| Compound | Eg (eV) |
|---|---|
| Na2IrO3 | 0.42 |
| CeIr5 | 0 |